Measured properties

Si (for Sb, 1473 K) by measurement -> diffusion coefficient 2.7e-13 cm²/s
TiO2 (for O, 1623 K) by measurement -> diffusion coefficient 8e-12 cm²/s